Measured properties

Au by measurement -> bulk modulus 167 GPa
NaCl (Fm-3m, NaCl-structure, 800 K) by measurement -> bulk modulus 15.74 GPa
Zr2InC by measurement -> bulk modulus 127 GPa
ZnAl2O4 (Fd-3m, spinel, isothermal, second-order Birch-Murnaghan fit, 298 K) by measurement -> bulk modulus 207 GPa
Er (hexagonal) by measurement -> bulk modulus 44.4 GPa
Re (hcp) by measurement -> bulk modulus 365 GPa
Pb (Murnaghan equation of state, 80 K) by measurement -> bulk modulus 45.4 GPa
NaCl (300 K) by measurement -> bulk modulus 23.84 GPa
Al2SiO5 (sillimanite, 300 K) by measurement -> bulk modulus 171 GPa
Re (Reuss value from single-crystal elastic constants, 298 K) by measurement -> bulk modulus 363.5 GPa
Pb0.9499Tl0.0501 (from single-crystal elastic constants, 300 K) by measurement -> bulk modulus 43.8 GPa
PbCrO3 (Pm-3m, cubic perovskite, low-pressure phase, equation-of-state fit with pressure derivative fixed at 4, 298 K) by measurement -> bulk modulus 59 GPa